Reported measurements

formula, source, band gap [eV]
"Si (Fd-3m, diamond, near 0 K, approximate, 0 K)", experimental, 1.17